formula	bulk modulus (experimental) [GPa]
Sm0.75Y0.25S (Fm-3m, polycrystal, NaCl type)	8.33
Na2CsC60 (powder, monoclinic polymer, Murnaghan fit, high-pressure phase extrapolated to zero pressure, 298 K)	28
TlCl	23.8
Ag (from single-crystal elastic constants, 294 K)	101.9
Ti2SC (polycrystal, hexagonal MAX phase, 298 K)	140
Fe (ε (hcp))	164.8
SiO2 (C2/c, coesite)	96.3
Al2O3 (corundum, adiabatic, Voigt-Reuss-Hill average, 298 K)	251.9
Mg2SiO4	129
Mg3.6Al0.8Si3.6O12 (majorite, isothermal, pressure derivative assumed 4)	159.8
HfN (Fm-3m, rock salt)	306
Am (dhcp, approximate)	30
MgO (adiabatic, isotropic average from single-crystal moduli, 300 K)	163.9
Ag (Fm-3m, fcc, 298 K)	102
CO2 (solid, high-pressure solid, extrapolated to zero pressure, 298 K)	2.93
Lu2O3 (790 K)	132